{"formula": "MgO (extrinsic, for O)", "source": "measured", "activation energy of diffusion [kJ/mol]": 261}
{"formula": "V (for Fe, 1823 to 2088 K)", "source": "measured", "activation energy of diffusion [kJ/mol]": 356.6}
{"formula": "Mg (for Mg)", "source": "measured", "activation energy of diffusion [kJ/mol]": 136}
{"formula": "NbGe2 (polycrystal, interdiffusion, for Ge, 1243 to 1723 K)", "source": "measured", "activation energy of diffusion [kJ/mol]": 161}
{"formula": "Zr (β, high-energy term of two-exponential fit, for Nb, 1155 to 2031 K)", "source": "measured", "activation energy of diffusion [kJ/mol]": 238}
{"formula": "Fe (γ (austenite), for Fe)", "source": "measured", "activation energy of diffusion [kJ/mol]": 280.1}
{"formula": "V (for V, 1153 to 1633 K)", "source": "measured", "activation energy of diffusion [kJ/mol]": 308.36}
{"formula": "Nb (for V, 1273 to 1673 K)", "source": "measured", "activation energy of diffusion [kJ/mol]": 368}
{"formula": "Fe (Im-3m, bcc, paramagnetic state, for Fe)", "source": "measured", "activation energy of diffusion [kJ/mol]": 250.6}
{"formula": "Ni (polycrystal, volume diffusion, for S, 1073 to 1273 K)", "source": "measured", "activation energy of diffusion [kJ/mol]": 192}
{"formula": "Th (polycrystal, β, for W, 1683 to 1818 K)", "source": "measured", "activation energy of diffusion [kJ/mol]": 160}
{"formula": "La (Im-3m, γ (bcc, A2), for La, 1151 to 1183 K)", "source": "measured", "activation energy of diffusion [kJ/mol]": 125.2}